Laboratory data

Experiments find that MnO (296 K) has a density of 5.37 g/cm³.
Experiment gives SiC (β, fcc) a density of 3.17 g/cm³.
Experiment gives SiO2 (amorphous, specific gravity, natural Libyan desert glass, nearly pure silica) a density of 2.21 g/cm³.
Experiments find that Mo (bcc, 293 K) has a density of 10.28 g/cm³.
Experiments find that AgLuSe2 (orthorhombic, AgErSe2 type) has a density of 7.64 g/cm³.
Experiment gives KAlSi3O8 (orthoclase, 298 K) a density of 2.57 g/cm³.
Experiments find that Fe3Al2Si3O12 (almandite, garnet, 296 K) has a density of 4.312 g/cm³.
Experiments find that HKMg2B12O16(OH)10(H2O)4 (C2/c, kaliborite) has a density of 2.11 g/cm³.
Experiments find that Fe (ingot iron, approximate average value, 277 K) has a density of 7.9 g/cm³.
Experiment gives NH4Al(SeO4)2(H2O)12 (alum, 298 K) a density of 1.888 g/cm³.
Experiment gives Sm(IO3)3 (calculated X-ray density) a density of 5.58 g/cm³.
Experiments find that Pb2OCl2(H2O) has a density of 6.05 g/cm³.
Experiments find that SiC (α) has a density of 3.214 g/cm³.
Experiment gives MgO (243 K) a density of 3.5892 g/cm³.
Experiment gives ZnS (F-43m, sphalerite, synthetic) a density of 4.06 g/cm³.
Experiment gives Na16Mn25Al8(PO4)30 (manitobaite, monoclinic) a density of 3.621 g/cm³.